compound	Young's modulus (measured) [GPa]
Al (commercial-purity 1100 aluminum, 298 K)	68.9
Zr (polycrystal, iodide crystal-bar Zr, dynamic at 800-1000 cycles/s, 298 K)	95.5